## WC (polycrystal, 500 K)
Measured results
linear thermal expansion coefficient: 4.3 10⁻⁶/K

## Mo (800 K)
Measured results
linear thermal expansion coefficient: 6.2 10⁻⁶/K

## CdGa2Se4 (along a, 300 to 873 K)
Measured results
linear thermal expansion coefficient: 14 10⁻⁶/K

## Rh (293 to 773 K)
Measured results
linear thermal expansion coefficient: 9.8 10⁻⁶/K

## U (orthorhombic, along c, 298 K)
Measured results
linear thermal expansion coefficient: 23 10⁻⁶/K

## AlN (ceramic, 773 to 1273 K)
Measured results
linear thermal expansion coefficient: 6.9 10⁻⁶/K

## Tm (P63/mmc, hcp, along c)
Measured results
linear thermal expansion coefficient: 20 10⁻⁶/K

## Pd (mean coefficient)
Measured results
linear thermal expansion coefficient: 11 10⁻⁶/K

## TiO2 (along c, 299 to 728 K)
Measured results
linear thermal expansion coefficient: 10 10⁻⁶/K

## Sb (approximate, 298 K)
Measured results
linear thermal expansion coefficient: 11 10⁻⁶/K

## La0.7Ca0.3CrO3 (perovskite, in air, oxygen content 3-delta, 570 to 1270 K)
Measured results
linear thermal expansion coefficient: 12 10⁻⁶/K

## CaCO3 (R-3c, calcite, along c)
Measured results
linear thermal expansion coefficient: 26 10⁻⁶/K

## Al6Si2O13 (mullite, mean over a temperature range)
Measured results
linear thermal expansion coefficient: 5.1 10⁻⁶/K

## Be (commercial grade S-200F)
Measured results
linear thermal expansion coefficient: 11 10⁻⁶/K

## Cu (573 K)
Measured results
linear thermal expansion coefficient: 18 10⁻⁶/K

## Be13U (293 K)
Measured results
linear thermal expansion coefficient: 13 10⁻⁶/K

## Cu (electrolytic tough pitch, commercial purity, 298 K)
Measured results
linear thermal expansion coefficient: 17 10⁻⁶/K

## Co (313 K)
Measured results
linear thermal expansion coefficient: 12 10⁻⁶/K

## Al2O3 (trigonal, along c)
Measured results
linear thermal expansion coefficient: 7.2 10⁻⁶/K

## BP (F-43m, 300 K)
Measured results
linear thermal expansion coefficient: 2.9 10⁻⁶/K

## (ZrO2)0.97(Y2O3)0.03 (P42/nmc, tetragonal, along c, 298 to 873 K)
Measured results
linear thermal expansion coefficient: 11 10⁻⁶/K

## Mg (mean linear, 273 to 373 K)
Measured results
linear thermal expansion coefficient: 27 10⁻⁶/K

## Cr (500 K)
Measured results
linear thermal expansion coefficient: 9.5 10⁻⁶/K

## ZrN (fcc)
Measured results
linear thermal expansion coefficient: 6 10⁻⁶/K

## Pb (400 K)
Measured results
linear thermal expansion coefficient: 30 10⁻⁶/K

## Pt0.68Rh0.32 (293 to 1273 K)
Measured results
linear thermal expansion coefficient: 10 10⁻⁶/K

## La0.7Ca0.3CrO3 (orthorhombic perovskite, 298 to 1273 K)
Measured results
linear thermal expansion coefficient: 12 10⁻⁶/K

## Zn (along c, 273 to 573 K)
Measured results
linear thermal expansion coefficient: 57 10⁻⁶/K

## Zn (in the basal plane, 60 K)
Measured results
linear thermal expansion coefficient: -2 10⁻⁶/K

## Ni (polycrystal, 273 to 373 K)
Measured results
linear thermal expansion coefficient: 13 10⁻⁶/K

## ZnO (along c, 100 K)
Measured results
linear thermal expansion coefficient: -0.62 10⁻⁶/K

## Zn (along c)
Measured results
linear thermal expansion coefficient: 63 10⁻⁶/K